compound, source, activation energy of diffusion [kJ/mol]
"(NH4)3PMo12O40 (14.5 um particles, for Rb)", experimental, 49.1
"Co0.599Ni0.401 (chemical interdiffusion, for Ni, 1153 to 1573 K)", experimental, 289.7
"Mo0.324W0.676 (chemical interdiffusion, composition converted from wt%, for W, 2273 to 2773 K)", experimental, 430
"U0.9Mo0.1 (for U, 1073 to 1313 K)", experimental, 138
"CaCO3 (R-3c, calcite, in CO2, for C, 879 to 1121 K)", experimental, 242.7
"Ni (for Te, 1135 to 1553 K)", experimental, 254
"Ag0.564Mg0.436 (polycrystal, for Ag, 773 to 973 K)", experimental, 147.8
"C (graphite, for C, 2270 to 2620 K)", experimental, 680
"Sn (tetragonal, for Sn)", experimental, 105
"NaCl (for I, 800 to 970 K)", experimental, 216
"Pd0.6Ag0.4 (dilute hydrogen, for H, 533 to 913 K)", experimental, 26.4
"Cu (polycrystal, for Rh, 1023 to 1348 K)", experimental, 242.8
"Zr (α, chemical diffusion, 0.115 at% Pu, for Pu, 973 to 1073 K)", experimental, 226.3
"Fe0.657Mn0.343 (for Mn, 1263 to 1513 K)", experimental, 242
"Fe (α, for W)", experimental, 265
"Mo2Zr (chemical interdiffusion, for Mo, 1093 to 1718 K)", experimental, 232.8
Ta (for O), experimental, 107
"V0.995Zr0.005 (polycrystal, for V, 1578 to 1888 K)", experimental, 383.2
"Cu0.9117Al0.0883 (polycrystal, for Cu, 1073 to 1313 K)", experimental, 197.2
"U (γ, chemical diffusion, up to solubility limit, for Ce, 1073 to 1273 K)", experimental, 278.2
"Ni (for Co, 1430 to 1650 K)", experimental, 272
"Fe (α, for N)", experimental, 76.7
"Hf (β, for C, 2093 to 2403 K)", experimental, 167
"Fe (Im-3m, α, interstitial diffusion, for N)", experimental, 77
"Fe0.85Mn0.15 (γ, chemical interdiffusion coefficient, for Mn, 1283 to 1523 K)", experimental, 305.2
"Mg (hcp, self-diffusion, for Mg)", experimental, 135
"Ni (for Au, 973 to 1348 K)", experimental, 230.3
"W (low-energy term of two-exponential fit, for W, 1703 to 3413 K)", experimental, 526.3
"Cu2S (for Cu, 623 to 823 K)", experimental, 33.5
"Fe0.862Cr0.138 (for Cr, 1073 to 1673 K)", experimental, 231.9
BeO (for C), experimental, 252.9
"MgO (tracer, doped with 330 ppm Cr, pO2 1 torr, for O, 1107 to 1273 K)", experimental, 228